{"formula": "Na5YSi4O12 (along c, 298 to 773 K)", "source": "experimental", "linear thermal expansion coefficient [10⁻⁶/K]": 21.7}
{"formula": "Al (99.5% purity (1350 aluminum), 293 to 573 K)", "source": "experimental", "linear thermal expansion coefficient [10⁻⁶/K]": 25.5}